Experimental results

Researchers measured Cd (approximate value) and found that its superconducting temperature is 0.56 K.
Researchers measured Ta10Mo5W30Re35Ru20C2 (P42/mnm, σ) and found that its superconducting temperature is 4.8 K.
When HoRh4B4 (Ccce, orthorhombic LuRh4B4 type) is measured, the superconducting temperature is 1.4 K.
Researchers measured La1.8Sr0.2CuO4 (approximate, optimum doping) and found that its superconducting temperature is 30 K.
When WC (Fm-3m, γ, cubic B1 (NaCl) type, rapidly quenched from melt) is measured, the superconducting temperature is 10 K.
When Cr3Ir (Pm-3n, A15) is measured, the superconducting temperature is 0.8 K.
Researchers measured GdFeAsO0.85 and found that its superconducting temperature is 53.5 K.
Researchers measured Ru(Sr0.97Na0.03)2GdCu2O8 (polycrystal, onset) and found that its superconducting temperature is 45 K.
Researchers measured Nb0.757Ga0.243 (Pm-3n, A15, quenched from 1740 C, then annealed below 700 C to increase order) and found that its superconducting temperature is 20.7 K.
Researchers measured NbSnV2 (A15) and found that its superconducting temperature is 5.5 K.
Researchers measured MoN (Fm-3m, film, B1, onset, epitaxial on MgO, transition width 2.7 K) and found that its superconducting temperature is 11 K.
Researchers measured LaFeAsO0.65H0.35 (maximum of second dome, ambient pressure) and found that its superconducting temperature is 36 K.
Researchers measured Hg0.8Tl0.2Ba2Ca2Cu3O8 (Hg-1223) and found that its superconducting temperature is 138 K.
When Bi1.5Pb0.5Sr2CaCu2O8 (onset; oxygen content 8+y) is measured, the superconducting temperature is 83 K.
Researchers measured Ho1.2Mo6S8 (Chevrel phase) and found that its superconducting temperature is 1.2 K.
When YBa2Cu3O7 (oxygen-deficient) is measured, the superconducting temperature is 93 K.